## Mg2(B4O5(OH)4)2(H2O) (halurgite)
Experimental results
unit cell: a = 13.25 Å, b = 7.6 Å, c = 13.2 Å